Measured properties

| composition | Vickers hardness [kgf/mm²], measured |
|---|---|
| Ti24.6Al11.8Zr1.3Nb11.1N51.2 (Fm-3m, film, NaCl type, arc ion plated on high-speed steel, -50 V bias) | 2820 |
| TiO2 (673 K) | 380 |
| C (diamond, natural single crystal) | 10000 |
| ZrO2 (ceramic, hot isostatically pressed engineering zirconia) | 1200 |
| Fe | 70 |
| HfN (microhardness) | 2000 |
| Cd (10 g load, mechanically polished) | 21 |
| Pu0.75U0.25 (zeta) | 200 |